Measured properties

| compound | unit cell, measured |
|---|---|
| Pt5Ga3 (orthorhombic) | a = 8.031 Å, b = 7.44 Å, c = 3.948 Å |
| NiAl (Pm-3m, B2 (CsCl type), stoichiometric) | a = 2.887 Å |
| ZrO2 (P42/nmc, tetragonal) | a = 3.601 Å, c = 5.179 Å |
| Ca2Al0.99Fe1.01O5 (ferrite, Ibm2) | a = 5.555 Å, b = 14.495 Å, c = 5.337 Å |
| Cs3V2Cl9 (powder, hexagonal, Cs3Cr2Cl9 type) | a = 7.24 Å, c = 17.94 Å |
| CuAl (η, orthorhombic, 49-50 at.% Al) | a = 6.88 Å, b = 4.08 Å, c = 9.87 Å |
| BaThO3 (perovskite, cubic or pseudocubic cell) | a = 4.49 Å |
| (PbS)1.18TiS2 (monoclinic misfit layer, TiS2 sublattice) | a = 3.409 Å, b = 5.88 Å, c = 11.76 Å |
| CaCO3 (P63/mmc, vaterite) | a = 7.16 Å, c = 16.98 Å |
| HfCr2 (Fd-3m, C15) | a = 7.14 Å |
| ZnO (F-43m, zincblende, 298 K) | a = 4.58 Å |
| Cu4Ga (Fm-3m, A1) | a = 3.665 Å |
| Ca2Al2SiO7 (P-421m, gehlenite) | a = 7.69 Å, c = 5.07 Å |
| TlCl (Pm-3m, CsCl type (B2)) | a = 3.843 Å |
| (NH4)2SnBr6 (Fm-3m, K2PtCl6 type) | a = 10.57 Å |
| Co(BrO3)2(H2O)6 (Pa-3) | a = 10.351 Å |